Measured properties

BN (borazon) by measurement -> density 3.48 g/cm³
Fe3C (cementite) by measurement -> density 7.82 g/cm³
Li4SiO4 by measurement -> density 2.326 g/cm³
CdS by measurement -> density 4.83 g/cm³
FeAsS (P21/c, arsenopyrite type, 298 K) by measurement -> density 6.09 g/cm³
TaB2 (298 K) by measurement -> density 12.6 g/cm³
Cu (half-hard temper) by measurement -> density 8.91 g/cm³
Ta5Si3 by measurement -> density 13.401 g/cm³
La0.8Ca0.2Cr0.9Co0.1O3 (powder, orthorhombic perovskite, X-ray density) by measurement -> density 6.11 g/cm³
Mg3(BO3)2 (kotoite, natural mineral) by measurement -> density 3.1 g/cm³
Ni (99.87% pure, 293 K) by measurement -> density 8.85 g/cm³
SrB8O11(OH)4 (P21, strontioborite) by measurement -> density 2.4 g/cm³
Fe2Ti3O9 (kalkowskite, specific gravity of mineral) by measurement -> density 4.01 g/cm³
Pb4SeBr6 (orthorhombic, experimental, not from X-rays) by measurement -> density 6.84 g/cm³
V2S3 (294 K) by measurement -> density 4.72 g/cm³
Ba2GeSe4(H2O)9 (orthorhombic, calculated from X-ray cell, 203 K) by measurement -> density 3.238 g/cm³
Ce2(SO4)3(H2O)5 (monoclinic) by measurement -> density 3.207 g/cm³
Y4S3(Si2O7) (100 K) by measurement -> density 4.451 g/cm³
K2CdGe3Se8 (monoclinic, calculated from X-ray cell) by measurement -> density 4.165 g/cm³
Si3N4 (ceramic, approximate, fully dense bearing-grade ceramic with sintering additives) by measurement -> density 3.2 g/cm³
Ta2O5 (α, tetragonal) by measurement -> density 8.53 g/cm³
UMo5O18(H2O)5 (mourite) by measurement -> density 4.12 g/cm³
NiTh(NO3)6(H2O)8 by measurement -> density 2.54 g/cm³
ZrB2 by measurement -> density 6.11 g/cm³
Ag0.93Cu1.07S (hexagonal, form II, 373 K) by measurement -> density 6.316 g/cm³
Pb7S2Br10 (hexagonal, directly measured density) by measurement -> density 6.77 g/cm³
Pr (dhcp, 298 K) by measurement -> density 6.782 g/cm³
CaB3O4(OH)3(H2O) (P21/c, colemanite, measured specific gravity) by measurement -> density 2.42 g/cm³
HfP (hexagonal, theoretical density) by measurement -> density 9.78 g/cm³
Hg3Se2Br2 (monoclinic, calculated from X-ray cell) by measurement -> density 7.577 g/cm³
AlN (ceramic, commercial substrate) by measurement -> density 3.3 g/cm³
C (diamond, given as specific gravity) by measurement -> density 3.5 g/cm³